The band gap of K2CsSb is 1.0 eV. The band gap of Tl3SbS3 is about 1.8 eV.